Measured properties

composition & method & static permittivity \\
\hline
ZrO2 (film, approximate) & experiment & 25 \\
SiO2 (amorphous, fused silica, at 1 MHz to 1 GHz) & experiment & 3.8 \\
CoNb2O6 (eps22, at 5-500 kHz, along b, 298 K) & experiment & 21 \\
CaMg(CO3)2 (powder, dolomite, 60 Hz, 250 mesh powder in liquid) & experiment & 8.4 \\
PbS (Fm-3m, cubic) & experiment & 175 \\
CuO (tenorite) & experiment & 13 \\
Ga2O3 (C2/m, β) & experiment & 10 \\
GaAs (F-43m, zincblende) & experiment & 12 \\
AlN (film, at 1 MHz, polycrystalline laser CVD film) & experiment & 8 \\
BaTiO3 (tetragonal, approximate, low field, along a, 298 K) & experiment & 4000 \\
KAlSi3O8 (orthoclase (adularia), at radio frequency, along c) & experiment & 4.5 \\
TiO2 (rutile, crystal is anisotropic, 298 K) & experiment & 100 \\
BaTiO3 (ceramic, poled piezoceramic) & experiment & 1700 \\
(Pb0.94Sr0.06)(Ti0.47Zr0.53)O3 (ceramic, poled, along poling axis, constant stress (free)) & experiment & 1300 \\
BaTiO3 (piezoelectric transducer material, density 5.7 g/cm3) & experiment & 1700 \\
Pr2O3 (film, polycrystalline film, approximate value) & experiment & 15 \\
LaGaO3 (substrate at microwave frequency) & experiment & 23 \\
Al2O3 (ceramic, at 1 MHz, substrate ceramic) & experiment & 10 \\
Si (diamond cubic, 300 K) & experiment & 12 \\
Nb2O5 (Pbam, T, along through largest natural face) & experiment & 95 \\
CuCl (F-43m, zincblende, unclamped (constant stress)) & experiment & 10 \\
(Bi0.5Na0.5)0.94Ba0.06TiO3 (film, tetragonally distorted perovskite, doped with 0.5 mol% MnO2, epitaxial film, at 1 MHz, zero bias, along [001]) & experiment & 395 \\
Al2O3 (R-3c, ceramic, α, 99.9% pure, 3.96 g/cm3, at 10 GHz, 298 K) & experiment & 9.8 \\
SiO2 (quartz, same value listed for x, z and AT cuts) & experiment & 4.6 \\
CeO2 (film) & experiment & 16 \\
Al2O3 (R-3c, sapphire, 1 kHz to 1 GHz, along c, 298 K) & experiment & 12 \\
SnO2 (P42/mnm, rutile, in the basal plane) & experiment & 14 \\
Ba4(Nd0.85Bi0.15)9.33Ti18O54 (ceramic, microwave frequency, sintered at 1380 C) & experiment & 94 \\
Bi0.47Na0.47Ba0.06TiO3 (ceramic, perovskite, poled, constant stress, parallel to poling axis) & experiment & 580 \\
Ta2O5 (film, anodised film, typical value) & experiment & 27 \\
GaAs (at 1 kHz, 293 K) & experiment & 12 \\
Ca4NiTa2TiO12 (ceramic, at 4.7 GHz) & experiment & 31 \\